Measured properties

Q: What standard entropy has been measured for Na2WO4 (298 K)?
A: 38.6 cal/(mol K).

Task: give the experimental result for Cr2Te3 (298 K).
Answer: standard entropy 49.87 cal/(mol K)

Task: give the experimental result for P (Cmce, black, orthorhombic, 298.15 K).
Answer: standard entropy 5.457 cal/(mol K)

Task: give the experimental result for MnS (green, I).
Answer: standard entropy 18.7 cal/(mol K)